Q: What unit cell has been measured for ZnCoMnO4 (spinel)?
A: a = 8.25 Å.

Task: give the experimental result for Mg2Nd (Fd-3m, Cu2Mg type).
Answer: unit cell a = 8.67 Å

Q: What unit cell has been measured for Cu0.8Co0.2Fe1.2Al0.8O4 (Fd-3m, polycrystal, spinel, 298 K)?
A: a = 8.27 Å.

Task: give the experimental result for Bi4Ti3O12 (orthorhombic Aurivillius, 298 K).
Answer: unit cell a = 5.45 Å, b = 5.41 Å, c = 32.8 Å

Q: What unit cell has been measured for Mn2.4Zn0.4Sn0.2O4 (I41/amd, hausmannite type, quenched from 1100 C)?
A: c = 9.29 Å.

Q: What unit cell has been measured for ErCrO3 (orthorhombic)?
A: a = 5.22 Å.

Task: give the experimental result for PdO (P42/mmc, tetragonal, 693 K).
Answer: unit cell a = 3.06 Å, c = 5.36 Å

Task: give the experimental result for (NH4)2AgBi(NO2)6.
Answer: unit cell a = 11.12 Å

Q: What unit cell has been measured for Mo6S6O2?
A: a = 9.14 Å, c = 10.82 Å.

Q: What unit cell has been measured for DyCrO3 (orthorhombic)?
A: c = 7.56 Å.

Task: give the experimental result for Al2Ca (Fd-3m, C15 (Cu2Mg type)).
Answer: unit cell a = 8.04 Å

Task: give the experimental result for Ni2Si (Pbnm).
Answer: unit cell a = 7.06 Å, b = 4.99 Å, c = 3.72 Å